{"formula": "LiH3(SeO3)2", "source": "experimental", "piezoelectric coefficient d35 [pC/N]": 53.2}